Experimental results

Measurements on Ti (commercial purity, 298 K) yield a Young's modulus of 107 GPa.
Measurements on Fe (293 K) yield a Young's modulus of 206 GPa.
By experiment, one obtains for Be (I-70A commercial grade) a Young's modulus of 289 GPa.
By experiment, one obtains for Cu (approximate) a Young's modulus of 123 GPa.